Measured properties

composition & method & activation energy of ionic conduction [kcal/mol] \\
\hline
Na2B4O7(H2O)10 (borax, for H, along a sin beta) & experiment & 16 \\
CsNb2O5F (ceramic, pyrochlore-related, for Cs, 573 to 973 K) & experiment & 11 \\
KAl11O17 (β-alumina, for K, in the basal plane) & experiment & 6.8 \\
(AgI)0.55(Ag2S)0.30(HgI2)0.15 (bcc, for Ag) & experiment & 3.2 \\
Zr(NaPO4)2(H2O)3 (α, hydrated, interlayer spacing 9.8 A, for Na) & experiment & 4.6 \\
Ag3SI (for Ag) & experiment & 3.3 \\
Li(N2H5)SO4 (for H, along c, 293 to 423 K) & experiment & 20 \\
NH4H2PO4 (for H) & experiment & 11 \\